Measured properties

composition & method & effective paramagnetic moment [μB] \\
\hline
NiSO4 (for Ni) & experiment & 3.2 \\